Reported measurements

## W (600 K)
Measured results
resistivity: 13 μΩ cm

## Pb (293 K)
Measured results
resistivity: 20.65 μΩ cm

## Eu (298 K)
Measured results
resistivity: 81 μΩ cm

## USn3 (approximate value, 298 K)
Measured results
resistivity: 55 μΩ cm

## Pd (fcc, 273 K)
Measured results
resistivity: 9.766 μΩ cm

## Tl (ideal, residual resistivity subtracted, 295 K)
Measured results
resistivity: 16.4 μΩ cm

## Ca12Al14O32 (C12A7 electride, conductivity, Czochralski crystal containing Ir impurity, 298 K)
Measured results
resistivity: 666.7 μΩ cm

## Ni3Si2 (298 K)
Measured results
resistivity: 79 μΩ cm